Experimental results

Cs2GeP4O13 (triclinic, 298 K) | measured | unit cell a = 4.97 Å, b = 7.85 Å, c = 15.9 Å
Fe3P (tetragonal) | measured | unit cell a = 9.11 Å, c = 4.46 Å
(Mg0.7Ni0.3)2(Ge0.3Si0.7)O4 (Fd-3m, spinel) | measured | unit cell a = 8.15 Å
OsPS (arsenopyrite type, 298 K) | measured | unit cell b = 5.78 Å
PtSe2 (monolayer, epitaxial on Pt(111)) | measured | unit cell a = 3.7 Å
Se (hexagonal, 298 K) | measured | unit cell a = 4.36 Å
Zn(OH)1.5F0.5 (C6 type (CdI2), disordered layer stacking) | measured | unit cell a = 3.19 Å, c = 4.65 Å
Zn2InTe3Cl (cubic) | measured | unit cell a = 6.12 Å
Al102Re24Si12 (Pm-3, powder, MI-type 1/1-1/1-1/1 approximant) | measured | unit cell a = 12.86 Å
CuLaS2 (monoclinic, unique axis c) | measured | unit cell b = 6.91 Å
La0.78Gd0.22Sc3(BO3)4 (R32, huntite type) | measured | unit cell a = 9.79 Å, c = 7.95 Å
GdB66 (Fm-3c, YB66 type, metal-rich sample) | measured | unit cell a = 23.48 Å
TlIO3 (Pm-3m, cubic perovskite) | measured | unit cell a = 4.51 Å
Os (292 K) | measured | unit cell a = 2.73 Å
Al3Ti (I4/mmm, D022) | measured | unit cell a = 3.83 Å, c = 8.57 Å
MnF2 (P42/mnm, rutile) | measured | unit cell a = 4.87 Å, c = 3.3 Å
SiO2 (β-tridymite) | measured | unit cell a = 5.04 Å, c = 8.23 Å
Ba0.66Ru4O8 (hollandite, tetragonal) | measured | unit cell a = 9.82 Å, c = 3.12 Å
RhP2 (RhSb2 type) | measured | unit cell a = 5.74 Å, b = 5.79 Å, c = 5.84 Å
Nb4AlC3 (413 MAX phase) | measured | unit cell a = 3.13 Å, c = 24.12 Å
TmSe0.45Te0.55 | measured | unit cell a = 6.14 Å
Cr7C3 (polycrystal, neutron irradiated, 10^20 n/cm2) | measured | unit cell a = 14.02 Å, c = 4.53 Å
B9P (rhombohedral) | measured | unit cell a = 5.99 Å, c = 11.98 Å
In2CaS4 (Fd-3m, spinel structure) | measured | unit cell a = 10.8 Å
Tl2Ba2Ca2Cu3O10 (tetragonal, 2223) | measured | unit cell a = 3.85 Å, c = 35.88 Å
SmBi (Fm-3m, NaCl type) | measured | unit cell a = 6.36 Å
Na2BeF4 (α' (orthorhombic)) | measured | unit cell a = 5.22 Å, b = 9.4 Å, c = 6.72 Å
C60 (powder, fcc polymerized (pC60), quenched from 5 GPa and 300-400 C, measured at ambient pressure) | measured | unit cell a = 13.6 Å
Cs2CoF6 (Fm-3m) | measured | unit cell a = 8.9 Å
AsS (realgar) | measured | unit cell a = 9.29 Å, b = 13.53 Å, c = 6.57 Å
NbSe3 (monoclinic, first setting, unique axis c along chains) | measured | unit cell a = 10.01 Å, b = 15.63 Å, c = 3.48 Å
PbGa2S4 (orthorhombic) | measured | unit cell a = 20.69 Å